Values from experiment

## GaAs (F-43m, zincblende, acceptor, for Li)
Measured results
defect level above the valence band: 0.23 eV

## Ge (double acceptor, second ionization (-/2-), for Zn)
Measured results
defect level above the valence band: 0.09 eV